Experimental results

## AlF1.9(OH)1.1(H2O)1 (powder, pyrochlore, O 1s, main component, charge reference C 1s 285 eV, for O)
Lab-measured results
core-level binding energy: 533 eV

## Se (3p1/2, from valence band top, for Se)
Lab-measured results
core-level binding energy: 166.5 eV